Measured properties

In the laboratory, Mg shows a thermal conductivity of 144 W/(m K).
In the laboratory, Al2O3 (R-3c, sapphire, along a, 366.5 K) shows a thermal conductivity of 26 W/(m K).
According to lab measurements, Al2O3 (ceramic, α, 99.5% pure, about 0% porosity, 17 um grains) has a thermal conductivity of 35.6 W/(m K).
In the laboratory, C (Fd-3m, diamond, type IIa, insulator, 300 K) shows a thermal conductivity of 2300 W/(m K).
In the laboratory, Mg2SiO4 (Pnma, ceramic, forsterite, 1273 K) shows a thermal conductivity of 2.5 W/(m K).
In the laboratory, Tb (300 K) shows a thermal conductivity of 10.4 W/(m K).
According to lab measurements, CsBi4Te6 (C2/m, perpendicular to b (needle growth axis)) has a thermal conductivity of 0.6 W/(m K).
In the laboratory, ZrSiO4 (I41/amd, zircon) shows a thermal conductivity of 6 W/(m K).
In the laboratory, C (diamond, synthetic, 99.9% 12C enriched, 298 K) shows a thermal conductivity of 3320 W/(m K).
According to lab measurements, C (Fd-3m, diamond, type I, 80 K) has a thermal conductivity of 3500 W/(m K).
According to lab measurements, PuO2 (1500 K) has a thermal conductivity of 2.2 W/(m K).
In the laboratory, BeO (ceramic, 99.0% BeO, 0.4% Al2O3, 0.6% MgO, density 2.93 g/cm3, 298 K) shows a thermal conductivity of 193.2 W/(m K).
In the laboratory, SiC (beta, CVD material, 298 K) shows a thermal conductivity of 198 W/(m K).
According to lab measurements, C (graphite, pyrolytic graphite/HOPG, along c) has a thermal conductivity of 8 W/(m K).
According to lab measurements, Pt0.826Rh0.174 (273 K) has a thermal conductivity of 38 W/(m K).
According to lab measurements, Pt (commercially pure, 273 K) has a thermal conductivity of 71 W/(m K).